formula	linear thermal expansion coefficient (experimental) [10⁻⁶/K]
Te (helical chain, along c, 300 K)	-2.3
Yb (fcc)	26.3
Si (substrate)	2.41
Be (along c, 323 K)	11.1
SiC (ceramic, hot-pressed, typical value)	4.6
SiC (ceramic, technical ceramic, bulk density 3.10 g/cm3, 293 to 673 K)	3.5
Cr (1500 K)	14.9
As2S3 (amorphous, glass)	26.1
Ti2AlN (hexagonal H phase, along a)	10.3
Al2O3 (ruby, Cr-doped laser rod material)	5.8
Ni (commercial purity, wrought, 298 to 373 K)	13.3
SiO2 (α-quartz, along c, 293 K)	7.07
TiC (300 K)	7.3
Er (along c, 400 K)	17.1
W (fibre)	4.5
Pu (β, mean of three perpendicular directions, 366 to 463 K)	42